Laboratory data

Researchers measured CaNaBeSi2O6F (leucophanite, measured specific gravity) and found that its density is 3 g/cm³.
Researchers measured Cu6TlSe4 (sabatierite, orthorhombic) and found that its density is 6.8 g/cm³.
When FeB49 is measured, the density is 2.4 g/cm³.
Researchers measured ZrN and found that its density is 7.2 g/cm³.
When Tl2NaRhF6 (Fm-3m, powder, elpasolite) is measured, the density is 7 g/cm³.
When Cu3YS3 (P-3, trigonal) is measured, the density is 4.7 g/cm³.
When FeTiO3 (R-3, ilmenite, given as specific gravity) is measured, the density is 4.7 g/cm³.
Researchers measured Hf and found that its density is 13 g/cm³.